{"formula": "H3NBH3 (tetragonal (high-temperature))", "source": "experimental", "unit cell": "c = 5.048 Å"}
{"formula": "CuI (P63mc, wurtzite, 298 K)", "source": "experimental", "unit cell": "a = 4.31 Å"}
{"formula": "HfSe3", "source": "experimental", "unit cell": "b = 3.722 Å, c = 9.428 Å"}
{"formula": "CuI (cF8)", "source": "experimental", "unit cell": "a = 6.04 Å"}
{"formula": "Ba7.72Ga13.96Si32.32 (Pm-3n, polycrystal, type-I clathrate, 298 K)", "source": "experimental", "unit cell": "a = 10.54 Å"}
{"formula": "Sm2(SO4)3(H2O)8 (monoclinic)", "source": "experimental", "unit cell": "a = 18.351 Å, b = 6.77 Å, c = 13.59 Å"}
{"formula": "CdP2 (tetragonal)", "source": "experimental", "unit cell": "a = 5.291 Å, c = 19.74 Å"}
{"formula": "CoSi (cubic)", "source": "experimental", "unit cell": "a = 4.438 Å"}